composition & method & unit cell \\
\hline
Co(NH3)6(PF6)2 (K2PtCl6 type) & experiment & a = 11.94 Å \\
Tl4O3 (monoclinic) & experiment & b = 3.45 Å \\
NH4Cl (powder, CsCl type, 300 K) & experiment & a = 3.88 Å \\
Pt2Sn3 (P63/mmc, D5_b) & experiment & a = 4.33 Å, c = 12.96 Å \\
Zr0.97In0.06O2.03 (ceramic, tetragonal, fluorite-type face-centred cell) & experiment & a = 5.08 Å, c = 5.18 Å \\
W0.70Cr0.30 (Im-3m, polycrystal, bcc, solid-solution matrix of sintered alloy, composition inferred from lattice constant, 298 K) & experiment & a = 3.09 Å \\
Mg2B12O20(H2O)15 (R-3c, macallisterite) & experiment & a = 11.54 Å, c = 35.56 Å \\
SiO2 (quartz) & experiment & c = 5.39 Å \\
YbCl3 (AlCl3 type, 298 K) & experiment & a = 6.73 Å, b = 11.65 Å, c = 6.38 Å \\
Li2SiO3 (orthorhombic) & experiment & a = 9.41 Å, b = 5.43 Å, c = 4.66 Å \\
Pu (α, monoclinic, 294 K) & experiment & a = 10.97 Å, b = 4.82 Å \\
Ni9BiTeS8 (P4/mmm, tellurohauchecornite) & experiment & a = 14.64 Å, c = 10.87 Å \\
Mn1.90Co0.10Sb (P4/nmm, Cu2Sb type, ferrimagnetic state at exchange inversion temperature, 63 K) & experiment & c = 6.46 Å \\
SrCo2Ti2Fe8O19 (P63/mmc, film, M-type hexaferrite, Co, Ti partly in R block, delta = 0.2) & experiment & a = 5.84 Å, c = 23.05 Å \\
RbPO3 (powder, H, Bbmm setting) & experiment & a = 13.07 Å, b = 4.67 Å, c = 6.06 Å \\
Rb2KMoF6 (Fm-3m, powder, elpasolite) & experiment & a = 8.91 Å \\
Fe9V (Im-3m, α, bcc solid solution) & experiment & a = 2.88 Å \\
Ni3B7O13I (F-43c, powder, cubic boracite type) & experiment & a = 12.04 Å \\
In0.53Ga0.47As (300 K) & experiment & a = 5.87 Å \\
Ag4.8Hg1.6GeSe6 (γ-phase, orthorhombic) & experiment & a = 7.67 Å, b = 7.67 Å, c = 10.85 Å \\
B (tP50) & experiment & a = 8.76 Å \\
CrP (orthorhombic) & experiment & b = 5.37 Å, c = 3.13 Å \\
InN (P63mc, wurtzite) & experiment & a = 3.54 Å, c = 5.71 Å \\
SbF3 (orthorhombic) & experiment & a = 7.25 Å, b = 7.49 Å, c = 4.95 Å \\